Laboratory data

When Bi3Fe5O12 (film, tetrahedral 24d site, for Fe) is measured, the hyperfine field is 421 kOe.
When NiFe0.5V1.5O4 (polycrystal, spinel, tetrahedral A site, average field, preliminary, for Ni) is measured, the hyperfine field is 639 kOe.
When CaFeO3 (perovskite, high-spin Fe3+ site, for Fe, 4.2 K) is measured, the hyperfine field is 416 kOe.
When (Pd0.5Ag0.5)0.99Fe0.01 (average value, spin-glass state, for Fe, 1.6 K) is measured, the hyperfine field is 270 kOe.
When Fe3C (cementite, site Fe_G, for Fe, 298 K) is measured, the hyperfine field is 205 kOe.
When Fe4(Fe(CN)6)3 (insoluble Prussian blue, high-spin Fe3+ site, for Fe, 1.6 K) is measured, the hyperfine field is 541 kOe.
Researchers measured CuFeO2 (octahedral site, for Fe, 4.4 K) and found that its hyperfine field is 520 kOe.
Researchers measured CrCl3 (near 0 K, for Cr) and found that its hyperfine field is 262.87 kOe.
Researchers measured Fe0.931Co0.069Cl2(H2O)2 (for Fe, 4.2 K) and found that its hyperfine field is 251 kOe.
When Fe76B24 (amorphous, mean of distribution, for Fe, 298 K) is measured, the hyperfine field is 241.2 kOe.
When Fe0.958C0.042 (bct martensite, Fe first-nearest neighbour to C; quenched, with retained austenite, for Fe, 298 K) is measured, the hyperfine field is 265 kOe.
Researchers measured EuPd2Si2 (amorphous, film, average field, for Eu, 1.4 K) and found that its hyperfine field is 240 kOe.
Researchers measured Fe2B (phase in crystallised Fe72Ni4Mo6B16Si2 glass, for Fe, 298 K) and found that its hyperfine field is 235 kOe.
When Fe5C2 (Fe site with middle field of three, for Fe) is measured, the hyperfine field is 184 kOe.
When CaTi0.60Fe0.40O2.80 (octahedral site, for Fe, 4.2 K) is measured, the hyperfine field is 478 kOe.
When Fe3O4 (magnetite, octahedral site, averaged Fe2+/Fe3+, for Fe, 290 K) is measured, the hyperfine field is 453 kOe.